Reported measurements

Ni0.8141Fe0.1275Nb0.0584 was studied experimentally, and its resistivity equals 75 μΩ cm.